C (Fd-3m, diamond) | experimental | breakdown field 2 MV/cm
ZnS (film, evaporated film, about 1 um thick, 298 K) | experimental | breakdown field 1.7 MV/cm
BN (ceramic) | experimental | breakdown field 0.374 MV/cm
GdScO3 (film, orthorhombic, epitaxial film) | experimental | breakdown field 1.2 MV/cm
SiO2 (amorphous, film) | experimental | breakdown field 11 MV/cm
Al6Si2O13 (ceramic, mullite) | experimental | breakdown field 0.098 MV/cm
Al2O3 (99.9% purity) | experimental | breakdown field 0.134 MV/cm
SiO2 (amorphous, vitreous silica, typical bulk dielectric strength, thickness dependent) | experimental | breakdown field 0.1 MV/cm
Si (1e+14 carriers per cm³, critical junction field, lightly doped side of p-n junction) | experimental | breakdown field 0.2 MV/cm
MgAl2O4 (spinel, typical dielectric strength of material) | experimental | breakdown field 0.119 MV/cm
NaCl (at 1064 nm, laser-induced, optical field) | experimental | breakdown field 2.3 MV/cm
Al2O3 (amorphous, film, solution-processed AlxOy, annealed at 350 C) | experimental | breakdown field 2.8 MV/cm